Laboratory data

- S (orthorhombic (yellow)): heat capacity (experimental) 24 J/(mol K)
- UO3 (298 K): heat capacity (experimental) 85 J/(mol K)
- Na2SO4 (orthorhombic, 298 K): heat capacity (experimental) 128 J/(mol K)
- CoAl2O4 (298 K): heat capacity (experimental) 132 J/(mol K)
- AlPO4 (berlinite, 298 K): heat capacity (experimental) 93 J/(mol K)
- CdO (Fm-3m, rock-salt, 298 K): heat capacity (experimental) 44 J/(mol K)
- Tm (hexagonal close-packed, 273 K): heat capacity (experimental) 27 J/(mol K)
- Ag (Regnault 1840s value): heat capacity (experimental) 26 J/(mol K)